Laboratory data

As measured, Al2O3 (ceramic, translucent lamp-tube alumina) is found to have a linear thermal expansion coefficient of 8 10⁻⁶/K. Al2TiO5 (along c, 293 to 1273 K) was studied experimentally, and its linear thermal expansion coefficient equals 21.8 10⁻⁶/K. Zr (293 K) was studied experimentally, and its linear thermal expansion coefficient equals 5.6 10⁻⁶/K. As measured, SiO2 (quartz, along a) is found to have a linear thermal expansion coefficient of 13.3 10⁻⁶/K. As measured, SiC (ceramic, commercial dense grade C-400) is found to have a linear thermal expansion coefficient of 4.2 10⁻⁶/K. Al2O3 (ceramic, 293 to 473 K) was studied experimentally, and its linear thermal expansion coefficient equals 6.7 10⁻⁶/K. TaBe12 (tetragonal, 293 to 1700 K) was studied experimentally, and its linear thermal expansion coefficient equals 14.9 10⁻⁶/K. Ni (commercial purity, 99.5% Ni, 298 to 573 K) was studied experimentally, and its linear thermal expansion coefficient equals 14.4 10⁻⁶/K. Fe82B18 (amorphous, stress relieved at 620 K, 670 K) was studied experimentally, and its linear thermal expansion coefficient equals 11 10⁻⁶/K. Al2O3 (along c, 273 to 800 K) was studied experimentally, and its linear thermal expansion coefficient equals 7.96 10⁻⁶/K. TiC (fcc) was studied experimentally, and its linear thermal expansion coefficient equals 7.7 10⁻⁶/K. InP (semi-insulating) was studied experimentally, and its linear thermal expansion coefficient equals 4.8 10⁻⁶/K. As measured, InN is found to have a linear thermal expansion coefficient of 3.83 10⁻⁶/K. As measured, Tc (P63/mmc, hcp, along a, 150 to 298 K) is found to have a linear thermal expansion coefficient of 7.04 10⁻⁶/K. Pr (P63/mmc, hcp, along c) was studied experimentally, and its linear thermal expansion coefficient equals 11.3 10⁻⁶/K. Ti (polycrystal, commercial purity, 273 to 353 K) was studied experimentally, and its linear thermal expansion coefficient equals 8.7 10⁻⁶/K.